Q: What bond length has been measured for Cs3Cu2Cl5 (shortest Cu-Cl bond, for Cu-Cl)?
A: 2.262 Å.

Task: give the experimental result for Po (for Po-Po).
Answer: bond length 3.4 Å

Q: What bond length has been measured for InN (F-43m, sphalerite (B3), for In-N)?
A: 2.156 Å.

Q: What bond length has been measured for Cd2V2O7 (C2/m, bridging O, for V-O)?
A: 1.757 Å.